{"formula": "LuFe11.35Nb0.65 (ThMn12 type, 1.5 K)", "source": "measured", "saturation moment per atom [μB]": 1.6}
{"formula": "UNi2 (spontaneous moment; literature values differ, 4.2 K)", "source": "measured", "saturation moment per atom [μB]": 0.043}